Values from experiment

YBa2Cu2.82Al0.18O7 (nominal O7, oxygen content not determined) was studied experimentally, and its unit cell equals a = 3.854 Å, b = 3.856 Å, c = 11.668 Å.
As measured, Pr2SiS5 (La2GeS5 type, monoclinic, unique axis c) is found to have a unit cell of a = 7.775 Å, b = 7.514 Å, c = 12.489 Å.
Eu6MoO12 (Fm-3m, powder, fluorite type, fcc) was studied experimentally, and its unit cell equals a = 5.37 Å.
Cl (α, orthorhombic, 113 K) was studied experimentally, and its unit cell equals a = 6.24 Å, b = 4.48 Å, c = 8.26 Å.
NaClO3 (P213, G0_1 (NaClO3 type)) was studied experimentally, and its unit cell equals a = 6.58 Å.
As measured, Cd(OH)2 (powder, α) is found to have a unit cell of a = 3.36 Å.
As measured, V2PC (MAX phase) is found to have a unit cell of a = 3.07 Å, c = 10.91 Å.
As measured, Li4CdGe2S7 (monoclinic) is found to have a unit cell of a = 16.835 Å, b = 6.787 Å, c = 10.15 Å.
BaFeF5 (tetragonal) was studied experimentally, and its unit cell equals a = 14.92 Å, c = 7.61 Å.
As measured, Al6(PO4)2(PO3OH)2(OH)8(H2O)4 (planerite, triclinic) is found to have a unit cell of a = 7.505 Å, b = 9.723 Å, c = 7.814 Å.
As measured, PrCd (Pm-3m, CsCl type (B2)) is found to have a unit cell of a = 3.83 Å.
As measured, Se (selenium type) is found to have a unit cell of a = 4.34 Å, c = 4.95 Å.
SrO (Fm-3m, rock-salt (B1)) was studied experimentally, and its unit cell equals a = 5.156 Å.
UB12 (Fm-3m, UB12 type) was studied experimentally, and its unit cell equals a = 7.472 Å.
As measured, Cs2Sn2Se5(H2O)1 (orthorhombic) is found to have a unit cell of a = 12.05 Å, b = 12.405 Å, c = 9.426 Å.
As measured, Ta2C (hexagonal close-packed) is found to have a unit cell of a = 3.091 Å, c = 4.93 Å.